formula & method & linear thermal expansion coefficient [10⁻⁶/K] \\
\hline
SiC (P63mc, 4H, along c) & experiment & 4.16 \\
Tl0.22Co4Sb12 (Im-3, skutterudite, 298 to 723 K) & experiment & 7.4 \\
CaTiO3 (300 K) & experiment & 10 \\
Al (fcc, 273 to 373 K) & experiment & 24.6 \\